compound	saturation magnetisation (lab-measured) [T]
Fe2CrSi (film, B2, in-situ annealed at 400 C)	0.405
Ni0.497Co0.003Cu0.12Zn0.4Fe1.98O4 (spinel, slightly oxygen-deficient, O4-δ)	0.51
Fe2O3 (γ (maghemite), 298 K)	0.54
(MnO)0.176(MgO)0.38(Fe2O3)0.444 (ceramic, sintered sphere, extrapolated to infinite field, 298 K)	0.2658
Fe (commercial soft iron, 99.9% Fe, saturation induction)	2.15
Mn0.48Zn0.52Fe2O4 (ceramic, saturation induction, sintered density 4.9 g/cm3)	0.33
Sm2Fe17N3 (R-3m, rhombohedral, Th2Zn17 type)	1.55
Fe (cubic, 298 K)	2.16